Experimental results

| formula | monoclinic angle β [°], experimental |
|---|---|
| UO2CrO4(H2O)5.5 | 94.2 |
| Mn5O8 (Mn5O8 type) | 109.4 |
| AlBr3 (P21/a setting) | 96 |
| CsLuP2O7 | 104.24 |